Task: give the experimental result for Mg2(UO2)(CO3)3(H2O)18 (P21/c, at 589 nm, bayleyite, least principal value).
Answer: refractive index 1.455

Q: What refractive index has been measured for SiO2 (at 589 nm, low-temperature tridymite, greatest principal value)?
A: 1.473.

Q: What refractive index has been measured for CaF2 (at 248 nm)?
A: 1.4679.

Q: What refractive index has been measured for LiTaO3 (at 589 nm, rhombohedral, in the basal plane)?
A: 2.1864.

Task: give the experimental result for Y2O3 (at 3 GHz, 295 K).
Answer: refractive index 3.43

Task: give the experimental result for Ge.
Answer: refractive index 4.09

Q: What refractive index has been measured for Rb2Ni(SO4)2(H2O)6 (at 671 nm, greatest principal value)?
A: 1.5023.

Task: give the experimental result for Al2O3 (film, RF sputtered at 150 C, Al:O 0.68).
Answer: refractive index 1.66

Q: What refractive index has been measured for Cu(UO2)2(SO4)2(OH)2(H2O)8 (at 589 nm, johannite, least principal value)?
A: 1.572.

Task: give the experimental result for ZrSiO4 (I41/amd, zircon, typical value, in the basal plane).
Answer: refractive index 1.923

Task: give the experimental result for MnCO3 (at 589 nm, rhodochrosite, in the basal plane).
Answer: refractive index 1.816

Q: What refractive index has been measured for HgS (at 589 nm, along c)?
A: 3.307.

Q: What refractive index has been measured for Ca2ThSi8O20 (I422, at 589 nm, ekanite, in the basal plane)?
A: 1.58.

Task: give the experimental result for CoSi2.
Answer: refractive index 3.096

Task: give the experimental result for Pb3O4 (at 671 nm, pigment, about 95% Pb3O4, weakly birefringent).
Answer: refractive index 2.42

Q: What refractive index has been measured for Fe (at 8060 nm, 298 K)?
A: 6.41.